Laboratory data

| composition | melting point [°C], lab-measured |
|---|---|
| Na2Mo3O10 (incongruent) | 528 |
| Ba(OH)2(H2O)8 (incongruent, melts in its own crystal water) | 78 |